{"formula": "KI (298 K)", "source": "measured", "standard entropy [J/(mol K)]": 104}
{"formula": "C (Fd-3m, diamond, 298.15 K)", "source": "measured", "standard entropy [J/(mol K)]": 2.385}
{"formula": "ZnCO3 (smithsonite, 298.15 K)", "source": "measured", "standard entropy [J/(mol K)]": 82.42}
{"formula": "BeH2 (298 K)", "source": "measured", "standard entropy [J/(mol K)]": 17.6}
{"formula": "NH4NO3 (solid, 298 K)", "source": "measured", "standard entropy [J/(mol K)]": 151}
{"formula": "Al(OH)3 (P21/c, gibbsite, 298 K)", "source": "measured", "standard entropy [J/(mol K)]": 68.44}
{"formula": "AsS (C2/c, β, realgar, 298.15 K)", "source": "measured", "standard entropy [J/(mol K)]": 63.5}
{"formula": "NiSi2 (298 K)", "source": "measured", "standard entropy [J/(mol K)]": 65.3}
{"formula": "Mn2O3 (298 K)", "source": "measured", "standard entropy [J/(mol K)]": 110.5}
{"formula": "Pt (298 K)", "source": "measured", "standard entropy [J/(mol K)]": 41.7}
{"formula": "Li2HfO3 (monoclinic, 298 K)", "source": "measured", "standard entropy [J/(mol K)]": 96.2}
{"formula": "VCl3 (298 K)", "source": "measured", "standard entropy [J/(mol K)]": 130.96}
{"formula": "Fe2O3 (α, hematite, 298 K)", "source": "measured", "standard entropy [J/(mol K)]": 87.4}
{"formula": "MnB (orthorhombic, 298 K)", "source": "measured", "standard entropy [J/(mol K)]": 36}
{"formula": "K2S2O8 (triclinic)", "source": "measured", "standard entropy [J/(mol K)]": 279}
{"formula": "InCl3 (monoclinic)", "source": "measured", "standard entropy [J/(mol K)]": 138}
{"formula": "WC (P-6m2, 298 K)", "source": "measured", "standard entropy [J/(mol K)]": 32.4}
{"formula": "KNO3 (niter, 298 K)", "source": "measured", "standard entropy [J/(mol K)]": 133.1}
{"formula": "Fe3Al2Si3O12 (Ia-3d, almandine, assessed for consistency with phase equilibria, 298 K)", "source": "measured", "standard entropy [J/(mol K)]": 339.93}
{"formula": "Ni3B (orthorhombic, 298 K)", "source": "measured", "standard entropy [J/(mol K)]": 87.9}
{"formula": "K2Si2O5 (298 K)", "source": "measured", "standard entropy [J/(mol K)]": 182.1}
{"formula": "CsBr (298 K)", "source": "measured", "standard entropy [J/(mol K)]": 113.5}
{"formula": "GdCl3 (hexagonal, 298 K)", "source": "measured", "standard entropy [J/(mol K)]": 151.4}
{"formula": "YCl3 (monoclinic, 298 K)", "source": "measured", "standard entropy [J/(mol K)]": 140.2}
{"formula": "Al2SiO5 (Pnma, sillimanite, assessed for consistency with phase equilibria, 298 K)", "source": "measured", "standard entropy [J/(mol K)]": 95.93}
{"formula": "Ti2O3 (tistarite, 298 K)", "source": "measured", "standard entropy [J/(mol K)]": 78.78}
{"formula": "MgO (Fm-3m, periclase, assessed for consistency with phase equilibria, 298 K)", "source": "measured", "standard entropy [J/(mol K)]": 26.95}
{"formula": "FeSiO3 (ferrosilite, 298 K)", "source": "measured", "standard entropy [J/(mol K)]": 95.9}
{"formula": "Ag2O", "source": "measured", "standard entropy [J/(mol K)]": 121.39}
{"formula": "AgNO2", "source": "measured", "standard entropy [J/(mol K)]": 128.26}
{"formula": "Na2W2O7 (298 K)", "source": "measured", "standard entropy [J/(mol K)]": 254.4}
{"formula": "FeSO4 (298 K)", "source": "measured", "standard entropy [J/(mol K)]": 121}